When ZnS (film, uncontrolled Cu impurity, for Cu) is measured, the defect level above the valence band is 1.3 eV.

Researchers measured Si (donor, 0/+, interstitial Cu with substitutional B, for Cu-B pair) and found that its defect level above the valence band is 0.22 eV.

Researchers measured Ge (acceptor, second ionization level, for Zn) and found that its defect level above the valence band is 0.095 eV.

When Si (acceptor, moderate doping, for B) is measured, the defect level above the valence band is 0.045 eV.

When Ge (acceptor, lower of two Ni levels, for Ni) is measured, the defect level above the valence band is 0.23 eV.

Researchers measured InSb (acceptor, one of two Cu levels, for Cu) and found that its defect level above the valence band is 0.028 eV.

When Ge (acceptor, lowest of three acceptor levels, for Au) is measured, the defect level above the valence band is 0.15 eV.

When Ge (donor, for Co) is measured, the defect level above the valence band is 0.081 eV.

When CdTe (acceptor, -/0 transition, Al on Cd site, for Cd vacancy-Al complex (A-center)) is measured, the defect level above the valence band is 0.13 eV.

When CdTe (acceptor, first ionization, thermal ionization energy, for Cd vacancy) is measured, the defect level above the valence band is 0.1 eV.

Researchers measured GaAs (F-43m, zincblende, acceptor, for Ge) and found that its defect level above the valence band is 0.04 eV.

When ZnSiP2 (I-42d, acceptor, for Cu) is measured, the defect level above the valence band is 0.95 eV.

Researchers measured Si (hole trap, 1 MeV electron irradiated, for divacancy) and found that its defect level above the valence band is 0.21 eV.

When Si (donor, for V-Zn pair) is measured, the defect level above the valence band is 0.29 eV.

When Si (donor, interstitial, for Nb) is measured, the defect level above the valence band is 0.62 eV.

When ZnO (acceptor, Zn site, for Au) is measured, the defect level above the valence band is 0.45 eV.